Measured properties

GaN (film, n-type, effective zero-bias barrier, annealed at 230 C and above, with Ti) | experimental | Schottky barrier for electrons 450 meV